Values from experiment

## V (adiabatic, 300 K)
Experimental results
elastic constant C11: 230.98 GPa

## AlAs
Experimental results
elastic constant C11: 120 GPa

## (Fe0.46Mn0.54)3Al2Si3O12 (Ia-3d, garnet)
Experimental results
elastic constant C11: 308.5 GPa

## SiO2 (β quartz, 873 K)
Experimental results
elastic constant C11: 118.4 GPa

## Al (Fm-3m, fcc, 298 K)
Experimental results
elastic constant C11: 107.3 GPa

## AgCl (Fm-3m, NaCl type, 300 K)
Experimental results
elastic constant C11: 59.85 GPa

## SiO2 (α-quartz, constant electric field, adiabatic, 300 K)
Experimental results
elastic constant C11: 86.8 GPa

## Au (Fm-3m, fcc, 300 K)
Experimental results
elastic constant C11: 192.3 GPa

## (ZrO2)0.8212(Y2O3)0.1788 (cubic, 973 K)
Experimental results
elastic constant C11: 353.8 GPa

## Y3Al5O12 (cubic)
Experimental results
elastic constant C11: 333 GPa

## RbTiOPO4 (orthorhombic)
Experimental results
elastic constant C11: 143 GPa

## Ag (293 K)
Experimental results
elastic constant C11: 122 GPa